According to lab measurements, Fe (bcc, interstitial diffusion, for N) has a diffusion prefactor D0 of 0.0047 cm²/s.
According to lab measurements, Zr (for U, 1223 to 1773 K) has a diffusion prefactor D0 of 0.36 cm²/s.
According to lab measurements, Ti3Al (P63/mmc, D0_19, for Ga) has a diffusion prefactor D0 of 0.63 cm²/s.
In the laboratory, GaAs (self-diffusion, for As) shows a diffusion prefactor D0 of 0.00055 cm²/s.
According to lab measurements, K (for K, 221 to 334 K) has a diffusion prefactor D0 of 0.16 cm²/s.
In the laboratory, Si (positive interstitial, from pairing kinetics with boron, for Fe, 303 to 358 K) shows a diffusion prefactor D0 of 0.023 cm²/s.
According to lab measurements, Ge (for Sb, 873 to 1123 K) has a diffusion prefactor D0 of 4 cm²/s.
According to lab measurements, CaSiO3 (α, for Ca) has a diffusion prefactor D0 of 74000 cm²/s.
According to lab measurements, Fe (α (ferrite), for C) has a diffusion prefactor D0 of 0.0079 cm²/s.
According to lab measurements, Ge (vacancy contribution to self-diffusion, derived from Cu in-diffusion, for Ge) has a diffusion prefactor D0 of 21.3 cm²/s.
According to lab measurements, Mn0.02Zr0.98 (polycrystal, for Mn, 1173 to 1473 K) has a diffusion prefactor D0 of 8e-05 cm²/s.
According to lab measurements, Si (for Bi) has a diffusion prefactor D0 of 770 cm²/s.
In the laboratory, Ni (dilute solute, about 1% alloy diffusion couple, for Ti) shows a diffusion prefactor D0 of 0.86 cm²/s.
According to lab measurements, GaSb (for Sn) has a diffusion prefactor D0 of 2e-05 cm²/s.
In the laboratory, NaCl (intrinsic range, for Cs) shows a diffusion prefactor D0 of 162 cm²/s.
According to lab measurements, Ni0.4728Ga0.5272 (polycrystal, for Ga, 1083 to 1384 K) has a diffusion prefactor D0 of 0.0029 cm²/s.
According to lab measurements, InAs (for Sn, 900 to 1200 K) has a diffusion prefactor D0 of 1.5e-06 cm²/s.
In the laboratory, Pb (for Tl, 479 to 596 K) shows a diffusion prefactor D0 of 0.51 cm²/s.
According to lab measurements, Pd0.5Ag0.5 (foil not annealed, for H) has a diffusion prefactor D0 of 0.0011 cm²/s.
In the laboratory, Fe (bcc, for N) shows a diffusion prefactor D0 of 0.0047 cm²/s.
In the laboratory, Fe (α and δ, dilute solution, for Co, 1073 to 1773 K) shows a diffusion prefactor D0 of 6.6 cm²/s.
In the laboratory, CoO (in air, pO2 = 0.21 atm, undoped, for O) shows a diffusion prefactor D0 of 50 cm²/s.
In the laboratory, Ag0.508Au0.492 (for Au) shows a diffusion prefactor D0 of 0.12 cm²/s.
In the laboratory, W (for W, 2273 to 3501 K) shows a diffusion prefactor D0 of 0.7 cm²/s.
In the laboratory, Fe0.8078Ni0.1922 (polycrystal, for Ni, 1193 to 1513 K) shows a diffusion prefactor D0 of 0.797 cm²/s.
According to lab measurements, MgO (for Mg, 1373 to 2023 K) has a diffusion prefactor D0 of 1.2e-05 cm²/s.
In the laboratory, Na (bcc, self-diffusion, for Na) shows a diffusion prefactor D0 of 0.24 cm²/s.
In the laboratory, ZnO (effective diffusivity, Zn-rich conditions, for Li) shows a diffusion prefactor D0 of 0.02 cm²/s.
In the laboratory, Pb0.9997Au0.0003 (for Pb) shows a diffusion prefactor D0 of 6.7 cm²/s.
In the laboratory, Ni (polycrystal, for Sn) shows a diffusion prefactor D0 of 30 cm²/s.
In the laboratory, Fe (Fm-3m, γ, for C) shows a diffusion prefactor D0 of 0.2 cm²/s.
In the laboratory, U (for Cr, 1070 to 1310 K) shows a diffusion prefactor D0 of 0.00547 cm²/s.